Laboratory data

Ba0.25Sr0.75Nb2O6 (on cooling) was studied experimentally, and its ferroelectric Curie temperature equals 48 °C.

As measured, Sr0.50Ba0.50Nb2O6 (tungsten bronze, approximate) is found to have a ferroelectric Curie temperature of 130 °C.

BaTi0.97Sc0.03O3 (ceramic, permittivity peak at 100 kHz, oxygen-deficient (O3-δ), fine-grained) was studied experimentally, and its ferroelectric Curie temperature equals 80 °C.

As measured, BaTiO3 (tetragonal-cubic transition, approximate) is found to have a ferroelectric Curie temperature of 120 °C.

BaTiO3 (ceramic, approximate; cubic above, tetragonal below) was studied experimentally, and its ferroelectric Curie temperature equals 120 °C.

Ba0.75Sr0.25TiO3 (ceramic, approximate, dielectric peak at 100 kHz, sintered at 1250 C) was studied experimentally, and its ferroelectric Curie temperature equals 55 °C.

As measured, NaNO2 (to incommensurately modulated phase) is found to have a ferroelectric Curie temperature of 163.9 °C.

As measured, PbNb2O6 (ceramic) is found to have a ferroelectric Curie temperature of 500 °C.

As measured, PbZr0.41Ti0.51Ni0.027Sb0.054O3 (ceramic, 0.5 wt% MnO2 added) is found to have a ferroelectric Curie temperature of 281 °C.

LiNbO3 (best value; varies with stoichiometry) was studied experimentally, and its ferroelectric Curie temperature equals 1195 °C.

As measured, Sr1.95Ca0.05Bi4Ti5O18 (ceramic, textured ceramic) is found to have a ferroelectric Curie temperature of 310 °C.

As measured, Gd2(MoO4)3 (β, metastable phase obtained by rapid cooling) is found to have a ferroelectric Curie temperature of 159 °C.